{"formula": "Ge (neutral double acceptor, for Hg, 6 to 20 K)", "source": "experimental", "defect level above the valence band [meV]": 91.65}
{"formula": "ZnSe (acceptor, for Li)", "source": "experimental", "defect level above the valence band [meV]": 114}
{"formula": "ZnSe (acceptor, for Ag)", "source": "experimental", "defect level above the valence band [meV]": 430}
{"formula": "Ge (acceptor, neutral, substitutional, for In)", "source": "experimental", "defect level above the valence band [meV]": 11.61}